## YVO4 (I41/amd, zircon, Nd-doped)
Experimental results
melting point: 1810 °C

## Ni5Th
Experimental results
melting point: 1532 °C

## BeO (hexagonal)
Experimental results
melting point: 2577 °C

## GdF3 (Pnma, YF3 type)
Experimental results
melting point: 1232 °C

## CsLiSO4
Experimental results
melting point: 738 °C

## SiO2 (quartz)
Experimental results
melting point: 1470 °C

## FeTb(BO2)6 (monoclinic)
Experimental results
melting point: 1083 °C

## Zn(NO3)2(H2O)4
Experimental results
melting point: 45 °C

## P (molecular P4 form)
Experimental results
melting point: 44.2 °C

## Ag2CrO4 (hexagonal)
Experimental results
melting point: 665 °C

## PbWO4 (I41/a, scheelite)
Experimental results
melting point: 1123 °C

## NbC (face centered cubic)
Experimental results
melting point: 3500 °C

## WB
Experimental results
melting point: 2660 °C

## K
Experimental results
melting point: 62.3 °C

## Nb3Si (P42/n, Ti3P type, incongruent)
Experimental results
melting point: 1980 °C

## In
Experimental results
melting point: 160 °C

## Nb (polycrystal, bcc, 99.97 wt%, recrystallized)
Experimental results
melting point: 2467 °C

## Na2S2O3(H2O)5
Experimental results
melting point: 48.5 °C

## NiI2 (R-3m, CdCl2 type)
Experimental results
melting point: 780 °C

## LiNbO3
Experimental results
melting point: 1268 °C

## SbH3
Experimental results
melting point: -88.45 °C

## Pd5Si
Experimental results
melting point: 830 °C

## YLiF4 (Nd-doped laser crystal)
Experimental results
melting point: 819 °C

## Na3PO4(H2O)12
Experimental results
melting point: 73.4 °C